Values from experiment

composition	Young's modulus (experimental) [GPa]
Zr0.9Y0.2O2.1 (cubic, yttria-stabilized zirconia, 10 mol% Y2O3, at kHz frequency, along [100], 300 K)	343
Al (along [100])	65
SiC (ceramic, typical engineering ceramic)	350
Al2O3 ((111) face, sapphire)	433
Al2O3 (ceramic, 99% alumina, typical grade, 298 K)	400
Pu (in tension)	107
BaTiO3 (ceramic, piezoelectric ceramic, not fully dense)	110
MoS2 (monolayer, approximate value)	270
Ta (1366 K)	165
Fe (298 K)	205
W (bcc, 1273 K)	344
SiO2 (amorphous, fused quartz fiber, 30 um diameter, size-dependent)	71
Ni (Fm-3m, fcc)	193
Mo	345
BN (ceramic, hexagonal, hot-pressed, parallel to pressing, 623 K)	55
Al2O3 (ceramic, 99.9% pure, MgO-doped, under 0.1% porosity)	380
MgAl2O4 (Fd-3m, ceramic, spinel, HIP at 1700 C, grain size 17 um)	300
TiB2 (hexagonal)	529
Sc2O3 (cubic, 293 K)	220
ZrN (film, plasma enhanced magnetron sputtered coating)	317
Fe0.83Ga0.17 (along [110])	160
Cu (film, 500 nm electroplated, aged 7 days in air, annealed 150 C then 250 C)	135
Rh	372
TiAl (P4/mmm, polycrystal, L1_0 (gamma), single-phase, composition off-stoichiometric, as extruded, 1273 K)	91